- Te: density (measured) 6.3 g/cm³
- Ti (α (hexagonal)): density (measured) 4.5 g/cm³
- Ba2Cu2Fe12O22 (R-3m, Y-type hexaferrite): density (measured) 5.45 g/cm³
- NH4NO3 (Pmmn, ammonia-niter, orthorhombic, synthetic): density (measured) 1.72 g/cm³